## Na7K3Mg2(SO4)6(NO3)2(H2O)6 (R-3, at 589 nm, humberstonite, in the basal plane)
Lab-measured results
refractive index: 1.474

## MgBaF4 (at 644.025 nm, least principal value, 295 K)
Lab-measured results
refractive index: 1.448

## Cs3ThF7 (at 589 nm)
Lab-measured results
refractive index: 1.464

## Au (at 191.6 nm)
Lab-measured results
refractive index: 1.32

## K2La(NO3)5(H2O)2 (at 400.5 nm, middle principal value)
Lab-measured results
refractive index: 1.5702

## PbSb2O6 (at 589 nm, rosiaite, in the basal plane)
Lab-measured results
refractive index: 2.092

## Al2SiO5 (P-1, at 589 nm, kyanite, greatest principal value)
Lab-measured results
refractive index: 1.73

## Cs2Co(SO4)2(H2O)6 (at 434 nm, greatest principal value)
Lab-measured results
refractive index: 1.5237

## CdSe (P63mc, at 3390 nm, wurtzite, along c)
Lab-measured results
refractive index: 2.471

## Mn2Al12Si7O31(OH)6 (at 589 nm, davreuxite, middle principal value)
Lab-measured results
refractive index: 1.68

## Li(N2H5)SO4 (at 436 nm, along a, 298 K)
Lab-measured results
refractive index: 1.5458

## XeO3 (solid, least principal value)
Lab-measured results
refractive index: 1.79

## YAlO3 (orthorhombic perovskite, Nd-doped, along a)
Lab-measured results
refractive index: 1.97

## Te (amorphous, zero-frequency limit, electronic part only, 298 K)
Lab-measured results
refractive index: 3.4

## HIO3 (at 633 nm, α, least principal value)
Lab-measured results
refractive index: 1.8365

## Ca(OH)2 (at 589 nm, hexagonal, greatest principal value)
Lab-measured results
refractive index: 1.571

## Ca0.18Mg1.82Si2O6 (at 589 nm, clinopyroxene, greatest principal value)
Lab-measured results
refractive index: 1.665

## LiFe0.81Mn0.19PO4 (at 589 nm, triphylite, composition approximate, greatest principal value)
Lab-measured results
refractive index: 1.702

## Sb2O3 (at 589.6 nm, cubic (senarmontite))
Lab-measured results
refractive index: 2.087

## Na2Sn(OH)6 (at 589 nm, hexagonal, in the basal plane)
Lab-measured results
refractive index: 1.568

## Cu3Pb(VO4)2Cl2 (at 589 nm, middle principal value)
Lab-measured results
refractive index: 2.29

## Na16Ca16(AlO2)48(SiO2)72(H2O)64 (at 589 nm, mesolite, greatest principal value)
Lab-measured results
refractive index: 1.507

## SrNa2Al4Si4O16 (at 589 nm, stronalsite, greatest principal value)
Lab-measured results
refractive index: 1.574

## CaSiO3 (P-1, at 589 nm, wollastonite, least principal value)
Lab-measured results
refractive index: 1.619